According to lab measurements, Si (Fd-3m, diamond, indirect) has a band gap of 1.2 eV.

In the laboratory, GaAs0.6P0.4 shows a band gap of 1.8 eV.

In the laboratory, LiInTe2 (direct) shows a band gap of 1.5 eV.

According to lab measurements, ZnS (direct, 300 K) has a band gap of 3.7 eV.

According to lab measurements, PbTe (film, approximate, transitions at the L point, 298 K) has a band gap of 0.3 eV.

According to lab measurements, CuInSe2 (direct, 77 K) has a band gap of 1.0 eV.

According to lab measurements, ZnO (P63mc, wurtzite) has a band gap of 3.1 eV.

According to lab measurements, Ba2.62Pb1.38Sb4S10 (monoclinic) has a band gap of 1.6 eV.

According to lab measurements, Ga2Te3 has a band gap of 1.2 eV.

According to lab measurements, GaSb (F-43m, zincblende, direct, 300 K) has a band gap of 0.8 eV.

In the laboratory, In0.75Ga0.25As (film, direct, metamorphic epitaxial layer, photoreflectance) shows a band gap of 0.6 eV.

According to lab measurements, Mg0.52Zn0.48O (P63mc, film, wurtzite) has a band gap of 4.5 eV.